Experimental results

Q: What elastic constant C33 has been measured for SiO2 (β-SiO2, 873 K)?
A: 110 GPa.

Task: give the experimental result for HgIn2Te4 (I-42m, defect stannite, 77 K or room temperature).
Answer: elastic constant C33 45 GPa

Q: What elastic constant C33 has been measured for Al2O3?
A: 510 GPa.

Q: What elastic constant C33 has been measured for Gd2(MoO4)3 (orthorhombic, point group mm2)?
A: 101 GPa.

Q: What elastic constant C33 has been measured for KHgC4 (stage 1)?
A: 23 GPa.

Task: give the experimental result for GaN (P63mc, wurtzite).
Answer: elastic constant C33 399 GPa

Q: What elastic constant C33 has been measured for CaMoO4?
A: 126 GPa.

Task: give the experimental result for AlN (P63mc, wurtzite).
Answer: elastic constant C33 388 GPa

Task: give the experimental result for Co (hexagonal, adiabatic, 298 K).
Answer: elastic constant C33 358 GPa

Task: give the experimental result for Er (P63/mmc, hcp, adiabatic, 300 K).
Answer: elastic constant C33 84 GPa

Task: give the experimental result for Mn2SiO4 (700 K).
Answer: elastic constant C33 195 GPa

Task: give the experimental result for SiC (P63mc, 6H).
Answer: elastic constant C33 549 GPa